Values from experiment

compound, source, reflectance [%]
"Al (film, at 220 nm, freshly evaporated mirror coating)", experimental, 92